{"formula": "Pb (298 K)", "source": "experimental", "elastic constant C44 [GPa]": 15}
{"formula": "BaF2 (cubic, 195 K)", "source": "experimental", "elastic constant C44 [GPa]": 26}